Reported measurements

compound & method & unit cell \\
\hline
AlCu2Mn (Fm-3m, L21 (Cu2AlMn type), high-temperature form) & experiment & a = 5.947 Å \\